Measured properties

| composition | diffusion prefactor D0 [cm²/s], experimental |
|---|---|
| InAs (F-43m, zincblende, for Se) | 12.6 |
| Ta (bcc, divacancy term of two-exponential fit, for Ta) | 10 |
| Zr (polycrystal, α, for Be) | 0.33 |
| Mo (for Mo, 2153 to 2543 K) | 1.8 |
| SiC (slow diffusion branch, from vapor phase, for Be) | 32 |
| Zr (β, low-energy term of two-exponential fit, for Hf, 1190 to 1943 K) | 2.8e-05 |
| CdS (undoped, Cd-saturated, for Cd, 1023 to 1273 K) | 3.4 |
| Ni33.3Zr66.7 (amorphous, for Au) | 2 |
| Nb3Ge2 (polycrystal, interdiffusion, for Ge, 1243 to 1723 K) | 2.27 |
| CoSi2 (polycrystal, for P, 873 to 1073 K) | 0.02 |
| Pb0.95Tl0.05 (for Tl, 480 to 598 K) | 0.364 |
| Si (for O, 1300 to 1600 K) | 0.21 |